Experimental results

As measured, PbTe (n-type, 300 K) is found to have a thermal conductivity of 2.5 W/(m K).